Reported measurements

In the laboratory, Nb (bcc, 273 K) shows a resistivity of 14 μΩ cm.
According to lab measurements, TiB2 (ceramic, hexagonal) has a resistivity of 15 μΩ cm.